compound, source, activation energy of diffusion [kcal/mol]
"Zr (Im-3m, polycrystal, β, first of two Arrhenius terms listed, for Ce, 1153 to 1873 K)", measured, 41.4